Reported measurements

- MgO (for Y): activation energy of diffusion (lab-measured) 3.1 eV
- SiO2 (amorphous, water diffusion, diffusivity assumed concentration independent, for H2O): activation energy of diffusion (lab-measured) 0.79 eV
- UO2 (powder, composition UO2.002, for O, 823 to 1123 K): activation energy of diffusion (lab-measured) 2.83 eV
- Al (for Al, 573 to 873 K): activation energy of diffusion (lab-measured) 1.49 eV
- Al (for H, 673 to 873 K): activation energy of diffusion (lab-measured) 0.42 eV
- Cu (for Al): activation energy of diffusion (lab-measured) 1.8647 eV
- TiO2 (P42/mnm, rutile, chemical diffusion, about 1e19 Li/cm3, for Li, along c): activation energy of diffusion (lab-measured) 0.33 eV
- CdTe (first mechanism, hindered by increasing Cd pressure, for Ga): activation energy of diffusion (lab-measured) 1.52 eV
- NiTi (Pm-3m, CsCl type, low hydrogen concentration, for H): activation energy of diffusion (lab-measured) 0.48 eV
- GaAs (for Mn): activation energy of diffusion (lab-measured) 2.49 eV
- Si (for In, 1378 to 1633 K): activation energy of diffusion (lab-measured) 3.9 eV
- Ta (bcc, activation enthalpy of Snoek relaxation, interstitial solute jumps, for O): activation energy of diffusion (lab-measured) 1.1 eV
- KAl11O17 (β-alumina, self-diffusion of the mobile ion, for K): activation energy of diffusion (lab-measured) 0.233 eV
- GaAs (film, delta-doped, 5 s anneals, for Be, 873 to 1273 K): activation energy of diffusion (lab-measured) 1.95 eV
- Si0.3Ge0.7 (for Si, 963 to 1288 K): activation energy of diffusion (lab-measured) 4.05 eV
- AgBr (polycrystal, brominated, with excess Br, pressed tablets, for Br, 523 to 623 K): activation energy of diffusion (lab-measured) 0.54205 eV